Experimental results

Ba (298.15 K) by measurement -> standard entropy 62.76 J/(mol K)
CuBr2(H2O)4 by measurement -> standard entropy 293 J/(mol K)
Fe (bcc, 298 K) by measurement -> standard entropy 27.3 J/(mol K)
Sr(IO3)2(H2O)6 (298 K) by measurement -> standard entropy 456.06 J/(mol K)